FeSO4(H2O)7 by measurement -> unit cell a = 14.02 Å, b = 6.5 Å, c = 11.01 Å
S (α) by measurement -> unit cell a = 10.45 Å, b = 12.84 Å, c = 24.46 Å
VO2 (P) by measurement -> unit cell a = 4.95 Å, b = 9.33 Å, c = 2.89 Å
InFe2O4 (R-3m, (1,1)-type) by measurement -> unit cell c = 26.08 Å
CaMg4Al5B3Si6O27(OH)4 (uvite, tourmaline type) by measurement -> unit cell a = 15.86 Å, c = 7.19 Å
Ba2CaCuGa2F14 (BaMnGaF7 type) by measurement -> unit cell a = 13.76 Å, b = 5.34 Å, c = 14.74 Å
Cu4H4(Si4O10)(OH)8 (chrysocolla, orthorhombic) by measurement -> unit cell a = 5.7 Å, b = 8.85 Å, c = 6.7 Å
La0.82Bi0.27Sc2.91(BO3)4 (R32, huntite-family, R32) by measurement -> unit cell a = 9.83 Å, c = 7.99 Å
Zr0.892Ce0.108O2 (P42/nmc, tetragonal, fluorite-type non-primitive cell, 298 K) by measurement -> unit cell a = 5.12 Å, c = 5.22 Å
Mg3B7O13Cl (β-boracite, cubic, high-temperature phase, above 265 C) by measurement -> unit cell a = 12.1 Å
FeOOH (goethite) by measurement -> unit cell a = 4.65 Å, b = 10.02 Å, c = 3.04 Å
CsFeS2 by measurement -> unit cell a = 7.13 Å, b = 11.92 Å, c = 5.42 Å
Ba23Ga8Sb2Se38 (orthorhombic) by measurement -> unit cell a = 9.98 Å, b = 33.47 Å, c = 13.39 Å
W2B (I4/mcm, CuAl2 type) by measurement -> unit cell a = 5.56 Å, c = 4.74 Å
Cr3Ru (Pm-3n, A15, annealed) by measurement -> unit cell a = 4.68 Å
MnNi3 (Pm-3m, L1_2) by measurement -> unit cell a = 3.59 Å